[experimental] MgO (Fm-3m, periclase, adiabatic, 298 K): bulk modulus = 162.5 GPa
[experimental] SiO2 (β-quartz, 1000 K): bulk modulus = 70.2 GPa